Measured properties

NaHSO4(H2O)1 (at 589 nm, greatest principal value, 298 K) | experimental | refractive index 1.47